Laboratory data

Y3Fe5O12 (polycrystal, garnet, fully dense) | experimental | saturation magnetisation 0.178 T